- Sr2CuO3: Néel temperature (measured) 5.5 K
- CeB6 (CsCl-type cubic, zero field): Néel temperature (measured) 2.4 K
- GdSi1.8 (orthorhombic, bulk): Néel temperature (measured) 25 K
- NiCl2(H2O)6: Néel temperature (measured) 5.8 K
- MoF3 (rhombohedral): Néel temperature (measured) 185 K
- CeAs (Fm-3m, NaCl type): Néel temperature (measured) 8 K
- Gd1.02S0.90: Néel temperature (measured) 55 K
- La0.3Ca0.7MnO3: Néel temperature (measured) 150 K
- GdRu2Ge2: Néel temperature (measured) 32 K
- SrFe2As2 (ThCr2Si2 type, approximate, Fe sublattice ordering): Néel temperature (measured) 200 K
- SmCu2In (Fm-3m, L2_1 (Heusler)): Néel temperature (measured) 3.7 K
- Er (hexagonal sites): Néel temperature (measured) 85 K
- Y0.94Ca0.06Ba2Cu3O6.02 (polycrystal, approximate; Cu spins, 3D order): Néel temperature (measured) 170 K
- KMnCl3(H2O)2 (P-1): Néel temperature (measured) 2.74 K
- RuSr2GdCu2O8 (Ru-1212, Ru order, approximate, weak ferromagnetic component): Néel temperature (measured) 132 K
- FeO (nonstoichiometric Fe_xO): Néel temperature (measured) 198 K
- KMn0.195Ni0.805F3: Néel temperature (measured) 216 K
- NdSe: Néel temperature (measured) 14 K
- CoO (simultaneous cubic to pseudo-tetragonal structural transition): Néel temperature (measured) 293 K
- Nd2S3 (Pnma, α, Gd2S3 type, upper of two successive transitions): Néel temperature (measured) 2.75 K
- Fe1.78Rh0.22O3: Néel temperature (measured) 823 K
- CrSBr (bulk): Néel temperature (measured) 134 K
- Mn3ZnN: Néel temperature (measured) 190 K
- Sr2FeOsO6 (double perovskite, upper of two magnetic transitions): Néel temperature (measured) 140 K